## Pt0.442Rh0.558 (40 wt% Rh, 293 K)
Experimental results
Vickers hardness: 130 kgf/mm²

## Fe23.75Mn23.75Ni23.75Co23.75Mo5 (fcc)
Experimental results
Vickers hardness: 137 kgf/mm²

## Pb2Ag3Sb3S8 (diaphorite, 20 g load)
Experimental results
Vickers hardness: 200 kgf/mm²

## NiAs (niccolite, natural mineral, 100 g load, isotropic sections)
Experimental results
Vickers hardness: 446 kgf/mm²

## Cr23C6 (cubic)
Experimental results
Vickers hardness: 1650 kgf/mm²

## InAs (approximate, weakly orientation dependent, 298 K)
Experimental results
Vickers hardness: 350 kgf/mm²

## Bi (load-corrected true hardness)
Experimental results
Vickers hardness: 11.7 kgf/mm²

## Cu5FeS4 (Pbca, bornite, 100 g load)
Experimental results
Vickers hardness: 92 kgf/mm²

## SiO2 (quartz)
Experimental results
Vickers hardness: 1161 kgf/mm²

## ZrO2 (293 K)
Experimental results
Vickers hardness: 1100 kgf/mm²

## Fe4N (γ', fcc, approximate, nitrided layer on pure iron)
Experimental results
Vickers hardness: 550 kgf/mm²

## Fe0.9869Rh0.0131 (77 K)
Experimental results
Vickers hardness: 228 kgf/mm²

## CrB2 (P6/mmm, AlB2 type, 50 g load)
Experimental results
Vickers hardness: 1800 kgf/mm²

## Fe0.9194Rh0.0806 (300 K)
Experimental results
Vickers hardness: 159 kgf/mm²

## Ni0.782Fe0.218 (fcc)
Experimental results
Vickers hardness: 110 kgf/mm²

## Pt
Experimental results
Vickers hardness: 39 kgf/mm²

## Fe3C (cementite)
Experimental results
Vickers hardness: 800 kgf/mm²

## RbH2AsO4 (I-42d, KDP structure, along a)
Experimental results
Vickers hardness: 119.5 kgf/mm²

## Al25.5Co9Cr35Fe10Mn15.5Ni5 (nominal composition)
Experimental results
Vickers hardness: 628 kgf/mm²

## W (polycrystal, powder metallurgy, read from smoothed curve)
Experimental results
Vickers hardness: 375 kgf/mm²

## C (film, diamond-like carbon)
Experimental results
Vickers hardness: 3600 kgf/mm²

## NbN (film, fcc)
Experimental results
Vickers hardness: 1400 kgf/mm²

## Fe2.5Co71.5Mn3Si8B15 (amorphous)
Experimental results
Vickers hardness: 900 kgf/mm²

## Ti (polycrystal, high-voltage e-beam melted ingot; 300 ppm O, 12 ppm H, 210 ppm C)
Experimental results
Vickers hardness: 167 kgf/mm²

## Rh (annealed, approximate guide value)
Experimental results
Vickers hardness: 110 kgf/mm²

## PbTe
Experimental results
Vickers hardness: 37 kgf/mm²

## Ti0.7Nb0.3 (polycrystal, annealed 800 °C and water quenched)
Experimental results
Vickers hardness: 145 kgf/mm²

## Ti (electron-beam melted, HV 10)
Experimental results
Vickers hardness: 90 kgf/mm²

## HfMoTaTiZr (polycrystal, as cast, 298 K)
Experimental results
Vickers hardness: 542 kgf/mm²

## Ag0.904Cd0.096 (soft state)
Experimental results
Vickers hardness: 36 kgf/mm²

## Au
Experimental results
Vickers hardness: 19 kgf/mm²

## TiC (graphite present)
Experimental results
Vickers hardness: 3100 kgf/mm²